What is the energy gap of Ca2Nb2O7? It is around 4.3 eV.

What is the energy gap of KBiFe2O5? It is about 1.6 eV.